Measured properties

| composition | spin-orbit splitting of the valence band [eV], measured |
|---|---|
| InSb (F-43m, zincblende, 300 K) | 0.8 |
| AlSb (F-43m, zincblende, 80 K) | 0.645 |
| RbI | 1.21 |
| AgCl (film, from direct-exciton peak splitting) | 0.1 |
| GaSb (F-43m, zincblende, 0 K) | 0.82 |
| AlSb (298 K) | 0.67 |
| AlAs (F-43m, zincblende, 0 K) | 0.275 |
| ZnSiP2 (300 K) | 0.07 |
| GaAs (p-type, from Kane-theory analysis, 295 K) | 0.33 |
| CdGa2Se4 (90 K) | 0.42 |
| Ne (solid, 4.2 K) | 0.09 |
| InAs (cubic, 4.2 K) | 0.39 |
| HgSe | 0.48 |
| GaSb (F-43m, zincblende) | 0.82 |
| CuGaS2 (I-42d, 77 K) | -0.017 |
| RbF | 0.1 |
| InP (F-43m, zinc blende, 4.2 K) | 0.108 |
| CuGaSe2 (I-42d, 77 to 300 K) | 0.231 |
| AlSb (F-43m, zincblende) | 0.645 |
| AgGaSe2 (I-42d, chalcopyrite, from interband transitions, quasi-cubic model, 77 K) | 0.31 |
| InSb | 0.803 |
| Si (Fd-3m, diamond, 1.8 K) | 0.0441 |
| Si (boron doped, deduced from internal impurity levels of the split-off band) | 0.0442 |
| ZnTe (cubic) | 0.92 |
| CuInTe2 (I-42d, chalcopyrite, from interband transitions, quasi-cubic model) | 0.61 |
| ZnS (cubic, 80 K) | 0.067 |
| CdSnAs2 (300 K) | 0.48 |
| CuI | 0.633 |
| Zn3As2 (derived from measured valence band separations) | 0.27 |
| KCl | 0.1 |
| CsI | 1.06 |
| AgGaS2 (I-42d, chalcopyrite, from interband transitions, quasi-cubic model, 77 K) | 0 |